Measured properties

compound, source, cohesive energy [kcal/mol]
"Na (enthalpy of atomisation at 298 K, 298 K)", experimental, 25.85
"Ce (Fm-3m, fcc, atomization enthalpy at 298 K, 298 K)", experimental, 98